Band gap
- K₂Hg₆S₇: 1.51 eV
- sodium tetrathiostannate: 3.25 eV